Values from experiment

Experiments find that Bi (metallic) has a melting point of 273 °C.
Experiment gives SnI4 (Pa-3, cubic) a melting point of 145 °C.
Experiment gives Lu2S3 a melting point of 1750 °C.
Experiments find that MnCrF5 (incongruent (peritectic)) has a melting point of 910 °C.
Experiment gives MnSb (hexagonal) a melting point of 840 °C.
Experiments find that SiAs2 (incongruent) has a melting point of 944 °C.
Experiment gives NaI(NH3)4 a melting point of 3 °C.
Experiments find that Cs2O (CdCl2 type) has a melting point of 490 °C.